Experimental results

formula & method & superconducting temperature [K] \\
\hline
Bi (amorphous, film, evaporated onto cryogenically cooled substrate, crystallises at 20-30 K) & experiment & 6.1 \\
PuCoGa5 & experiment & 18.6 \\
Ga (film, β) & experiment & 6.4 \\
NbNi2Al (Fm-3m, Heusler) & experiment & 2.15 \\
CaRh2 (Laves phase) & experiment & 6.4 \\
MoN (film, hexagonal, after annealing at 6 GPa) & experiment & 15.5 \\
Y0.8Pr0.2Ba2Cu3O7 (ceramic, zero resistance, oxygen content 7-delta with delta at most 0.1, 16O) & experiment & 75.6 \\
AuSn4 (orthorhombic) & experiment & 2.38 \\